As measured, Fe0.0265Pd0.9735 (approximate, total moment per Fe atom) is found to have a saturation moment per atom of 0.202 μB.
Li0.5Fe1.75Cr0.75O4 (spinel, 0 K) was studied experimentally, and its saturation moment per atom equals 0.193 μB.
La0.8Sr0.2Mn0.9Nb0.1O3 was studied experimentally, and its saturation moment per atom equals 0.46 μB.
Ni3Mn (Pm-3m, Cu3Au type, ordered, 0 K) was studied experimentally, and its saturation moment per atom equals 1.1 μB.
Gd (along c, 4.2 K) was studied experimentally, and its saturation moment per atom equals 7.63 μB.
CoS2 (ground state) was studied experimentally, and its saturation moment per atom equals 0.28 μB.
Co2NbSn (Fm-3m, L2_1) was studied experimentally, and its saturation moment per atom equals 0.13 μB.